Experimental results

Fe (α, 298 K) by measurement -> standard entropy 27.15 J/(mol K)
(NH4)2SiF6 (298 K) by measurement -> standard entropy 280.24 J/(mol K)
C (graphite, 298 K) by measurement -> standard entropy 5.686 J/(mol K)
K2SiF6 (298 K) by measurement -> standard entropy 226 J/(mol K)
Ca6Al2(SO4)3(OH)12(H2O)24 (298 K) by measurement -> standard entropy 1792.4 J/(mol K)
KAlSiO4 (kalsilite, 298 K) by measurement -> standard entropy 134 J/(mol K)
P (black, 298.15 K) by measurement -> standard entropy 22.586 J/(mol K)
AgF (Fm-3m, rock salt (B1), 298.15 K) by measurement -> standard entropy 83.7 J/(mol K)
Hf (hcp, 298 K) by measurement -> standard entropy 43.6 J/(mol K)
Fe2O3(H2O) (298 K) by measurement -> standard entropy 118.9 J/(mol K)
Mg3Sb2 (hexagonal, 298 K) by measurement -> standard entropy 136.6 J/(mol K)
TiO2 (P42/mnm, rutile, 298 K) by measurement -> standard entropy 50.33 J/(mol K)
CaBi2O4 (298.15 K) by measurement -> standard entropy 188.5 J/(mol K)
Ca3(AsO4)2 (298.15 K) by measurement -> standard entropy 226 J/(mol K)
SiO2 (quartz, 298.15 K) by measurement -> standard entropy 41.84 J/(mol K)
MgSiO3 (clinoenstatite, 298.15 K) by measurement -> standard entropy 67.8 J/(mol K)
Ce2O3 (hexagonal, α, 298.15 K) by measurement -> standard entropy 150.62 J/(mol K)
Al2SiO5 (sillimanite, natural Antarctica specimen, corrected for Fe3+ in solid solution, 298.15 K) by measurement -> standard entropy 95.79 J/(mol K)
KHCO3 (298 K) by measurement -> standard entropy 116 J/(mol K)
Np (298 K) by measurement -> standard entropy 50.63 J/(mol K)
WCl4 (rhombohedral, 298 K) by measurement -> standard entropy 198.3 J/(mol K)
VBr3 (hexagonal, 298 K) by measurement -> standard entropy 142.3 J/(mol K)
Ca3Si2O7 (298 K) by measurement -> standard entropy 210.87 J/(mol K)
CaSO4(H2O)0.5 (α, coarse-crystalline, 298 K) by measurement -> standard entropy 130.5 J/(mol K)
HgI (298 K) by measurement -> standard entropy 121.4 J/(mol K)
InCl (α, 298 K) by measurement -> standard entropy 94.977 J/(mol K)
K (298 K) by measurement -> standard entropy 64.35 J/(mol K)
HgSe (F-43m, α, zincblende, third-law value, 298.15 K) by measurement -> standard entropy 100.7 J/(mol K)
FeCO3 (298 K) by measurement -> standard entropy 92.9 J/(mol K)
K2Si2O5 (298 K) by measurement -> standard entropy 190.6 J/(mol K)
Sr (fcc, marked uncertain, 298 K) by measurement -> standard entropy 52.3 J/(mol K)
TiN (298.15 K) by measurement -> standard entropy 30.235 J/(mol K)